Values from experiment

Researchers measured CaCO3 (aragonite, along b, 273 K) and found that its linear thermal expansion coefficient is 15.72 10⁻⁶/K.
Researchers measured SiO2 (alpha quartz, along a) and found that its linear thermal expansion coefficient is 14.3 10⁻⁶/K.
Researchers measured Cd (P63/mmc, A3, in the basal plane, 293 to 373 K) and found that its linear thermal expansion coefficient is 21.4 10⁻⁶/K.
When Sm (trigonal, 373 to 973 K) is measured, the linear thermal expansion coefficient is 9.8 10⁻⁶/K.
Researchers measured S (273 to 373 K) and found that its linear thermal expansion coefficient is 64.13 10⁻⁶/K.
Researchers measured Si (Fd-3m, diamond structure, 283 K) and found that its linear thermal expansion coefficient is 2.35 10⁻⁶/K.
Researchers measured Cr2Mo3O12 (orthorhombic, along c, 773 to 1073 K) and found that its linear thermal expansion coefficient is -1.5 10⁻⁶/K.
Researchers measured SiO2 (amorphous, 293 K) and found that its linear thermal expansion coefficient is 0.48 10⁻⁶/K.
When Se (amorphous, melted and cast, 273 K) is measured, the linear thermal expansion coefficient is 43.9 10⁻⁶/K.
When InP (zincblende, 298 K) is measured, the linear thermal expansion coefficient is 4.5 10⁻⁶/K.
When GaN (high-pressure grown, 700 K) is measured, the linear thermal expansion coefficient is 6.2 10⁻⁶/K.
When Nb (Im-3m, bcc, 373 K) is measured, the linear thermal expansion coefficient is 7.1 10⁻⁶/K.
Researchers measured La0.4Sr0.6Co0.2Fe0.8O3 (perovskite, temperature range not clearly stated) and found that its linear thermal expansion coefficient is 16.8 10⁻⁶/K.
When Si (800 K) is measured, the linear thermal expansion coefficient is 4.151 10⁻⁶/K.
Researchers measured In2W3O12 (ceramic, orthorhombic, average linear, 546 to 973 K) and found that its linear thermal expansion coefficient is -3 10⁻⁶/K.
Researchers measured Ce (Fm-3m, γ, 298 K) and found that its linear thermal expansion coefficient is 6.3 10⁻⁶/K.
Researchers measured GeS2 (amorphous, 293 K) and found that its linear thermal expansion coefficient is 14 10⁻⁶/K.
When Na is measured, the linear thermal expansion coefficient is 62.2 10⁻⁶/K.
Researchers measured ThS (cubic) and found that its linear thermal expansion coefficient is 10.3 10⁻⁶/K.
When B4C (298 to 623 K) is measured, the linear thermal expansion coefficient is 4.3 10⁻⁶/K.
Researchers measured AlN (ceramic, >99.6% purity) and found that its linear thermal expansion coefficient is 4.4 10⁻⁶/K.
Researchers measured BaYCo1.8Cu0.2O6 (double perovskite, oxygen-deficient (O6-delta), wide-range average, may include chemical expansion, 303 to 1123 K) and found that its linear thermal expansion coefficient is 16.7 10⁻⁶/K.
Researchers measured Al6Si2O13 (mullite, approximate mean lattice expansion up to 1000 °C) and found that its linear thermal expansion coefficient is 5 10⁻⁶/K.
Researchers measured PbS (Fm-3m, NaCl type, nominal 20-1000 C mean, from bond distances, 293 to 1273 K) and found that its linear thermal expansion coefficient is 22 10⁻⁶/K.
Researchers measured B4C and found that its linear thermal expansion coefficient is 3.38 10⁻⁶/K.
Researchers measured MgF2 (P42/mnm, average over directions, 300 K) and found that its linear thermal expansion coefficient is 10.7 10⁻⁶/K.
When AlN (ceramic, purity above 97%, 298 to 1273 K) is measured, the linear thermal expansion coefficient is 5.1 10⁻⁶/K.
Researchers measured KH2PO4 (along c, 123 to 298 K) and found that its linear thermal expansion coefficient is 39.2 10⁻⁶/K.
When Al (fcc, 303 to 573 K) is measured, the linear thermal expansion coefficient is 24.9 10⁻⁶/K.
Researchers measured SiO2 (α-tridymite, 293 to 473 K) and found that its linear thermal expansion coefficient is 25 10⁻⁶/K.
Researchers measured U (along c, 90 K) and found that its linear thermal expansion coefficient is 10.9 10⁻⁶/K.
Researchers measured Be (298 to 673 K) and found that its linear thermal expansion coefficient is 14.8 10⁻⁶/K.